Experiments find that Mg1.8Fe0.2SiO4 (olivine, 300 K) has an elastic constant C12 of 69.8 GPa. Experiment gives Be (P63/mmc, hcp α, 99.1% pure, 298 K) an elastic constant C12 of 20.1 GPa. Experiments find that Mg0.8Fe0.2SiO3 (orthorhombic) has an elastic constant C12 of 71 GPa. Experiments find that RbI has an elastic constant C12 of 3.75 GPa. Experiments find that ZnSe (F-43m, sphalerite) has an elastic constant C12 of 49 GPa. Experiment gives SiO2 (quartz (trigonal), 298 K) an elastic constant C12 of 7.04 GPa. Experiments find that Tb (300 K) has an elastic constant C12 of 24.98 GPa. Experiments find that CeB6 (200 K) has an elastic constant C12 of 16 GPa.